Laboratory data

AlPO4 (berlinite) by measurement -> density 2.58 g/cm³
TaCl5 by measurement -> density 3.7 g/cm³